Values from experiment

| compound | density [g/cm³], lab-measured |
|---|---|
| U0.898Zr0.102Al2 (Fd-3m, MgCu2 type (C15)) | 8 |
| Mg3B7O13Cl (boracite) | 3 |
| Hf3AlC2 (P63/mmc, theoretical density from lattice parameters) | 11 |
| SiO2 (cristobalite, specific gravity of mineral) | 2.3 |
| Yb (bcc, high-temperature phase, stable above 798 C) | 6.5 |
| LiFePO4 (Pnma, triphylite) | 3.6 |
| ZnS (Cleartran grade, 298 K) | 4.1 |
| SiC | 3.2 |